When FeS2 (marcasite, specific gravity) is measured, the density is 4.887 g/cm³.
Researchers measured Hg2Cl2 (calomel, 298 K) and found that its density is 7.15 g/cm³.
Researchers measured NH3OHBr (monoclinic) and found that its density is 2.3514 g/cm³.
When Cd3Al2Ge3O12 (Ia-3d, powder, garnet) is measured, the density is 5.97 g/cm³.
When Pb5S2I6 (monoclinic, calculated from X-ray cell) is measured, the density is 6.76 g/cm³.
When Al0.4227Ir0.2222Nb0.3550 (P63/mcm, A' phase, MgZn2 superstructure, X-ray density) is measured, the density is 9.36 g/cm³.
Researchers measured SrMn0.5U0.5O3 (perovskite, from unit-cell volume) and found that its density is 6.6 g/cm³.
When ThGeO4 (I41/amd, zircon (β)) is measured, the density is 7.16 g/cm³.
Researchers measured Na2S2O7 and found that its density is 2.7 g/cm³.
Researchers measured NbF4 (I4/mmm, tetragonal, X-ray density) and found that its density is 4.13 g/cm³.
When LiNbO3 (R3c, congruent composition) is measured, the density is 4.644 g/cm³.
Researchers measured Os2Be17 and found that its density is 5.27 g/cm³.
When MgSO4(H2O)7 (epsomite, calculated crystallographic density) is measured, the density is 1.678 g/cm³.
When Cu0.9842Ga0.0158 (298 K) is measured, the density is 8.973 g/cm³.
Researchers measured Se (listed as specific gravity) and found that its density is 4.8 g/cm³.
Researchers measured MnAl6 (Cmcm, contains slight Zn, Zn0.03Mn0.96Al6) and found that its density is 3.3065 g/cm³.
When Pb3(CO3)2(OH)2 (pigment, from specific gravity) is measured, the density is 6.7 g/cm³.
When CuInSe2 (zincblende) is measured, the density is 5.55 g/cm³.
When Pb4FeSb6S14 (jamesonite, calculated from lattice constants) is measured, the density is 5.651 g/cm³.
Researchers measured CaCe(CO3)2F (synchisite) and found that its density is 3.9 g/cm³.
When Fe0.858Ni0.004S (pyrrhotite, natural crystal, initial density of shock sample) is measured, the density is 4.617 g/cm³.
When Ag7GeSe5I (cubic, experimental density) is measured, the density is 6.74 g/cm³.
Researchers measured CuSeO4(H2O)5 (triclinic, 298 K) and found that its density is 2.56 g/cm³.
Researchers measured Er2(SO4)3 and found that its density is 3.678 g/cm³.